Experimental results

In the laboratory, Nb (annealed, approximate guide value) shows a Vickers hardness of 60 kgf/mm².
In the laboratory, Ti0.9056In0.0944 (P63/mmc, polycrystal, alpha, 20 wt% In) shows a Vickers hardness of 332 kgf/mm².
In the laboratory, Pt0.937Co0.063 (2 wt% solute, solution-treated and water-quenched) shows a Vickers hardness of 97 kgf/mm².
According to lab measurements, WC ((0001) face, 50 kgf load) has a Vickers hardness of 2200 kgf/mm².